Laboratory data

Experiment gives SiC (at 300 nm) a refractive index of 2.9.
Experiments find that ZnTe (at 700 nm, cubic, -43m) has a refractive index of 2.9.